Measured properties

When FeGe2 (I4/mcm, C16 (CuAl2 type), for Fe) is measured, the effective paramagnetic moment is 2.1 μB. Researchers measured Mn0.03Pd0.77Si0.20 (amorphous, dilute 3d impurity, x about 0.03, for Mn) and found that its effective paramagnetic moment is 5.7 μB. Researchers measured CoSe2 (Curie-Weiss fit above 300 K, for Co) and found that its effective paramagnetic moment is 1.72 μB. Researchers measured UCo2Si2 (I4/mmm, ThCr2Si2 type, for U) and found that its effective paramagnetic moment is 4.85 μB. When K3CuF6 (K3CrF6 type, for Cu) is measured, the effective paramagnetic moment is 3.03 μB. When Dy (for Dy, 250 to 430 K) is measured, the effective paramagnetic moment is 10.64 μB. Researchers measured Ti(NH3)6Cl3 (for Ti, 298 K) and found that its effective paramagnetic moment is 1.76 μB. When Cs2Cr(SO4)2(H2O)6 (for Cr, 300 K) is measured, the effective paramagnetic moment is 4.93 μB. When Fe0.05Co0.95Sb3 (skutterudite, nominal Fe content, for Fe) is measured, the effective paramagnetic moment is 1.59 μB. When EuB6 (for Eu) is measured, the effective paramagnetic moment is 7.6 μB. When TmIn3 (Pm-3m, AuCu3 type, for Tm) is measured, the effective paramagnetic moment is 7.6 μB. Researchers measured Co20Al3B6 (Fm-3m, Cr23C6 type, for Co) and found that its effective paramagnetic moment is 2 μB. Researchers measured GdRh2 (for Gd) and found that its effective paramagnetic moment is 7.95 μB. Researchers measured TmSe0.6Te0.4 (for Tm) and found that its effective paramagnetic moment is 4.56 μB. Researchers measured CePdSn (Pnma, TiNiSi type, for Ce) and found that its effective paramagnetic moment is 2.67 μB. When NdRhIn5 (for Nd, along [001]) is measured, the effective paramagnetic moment is 3.5 μB.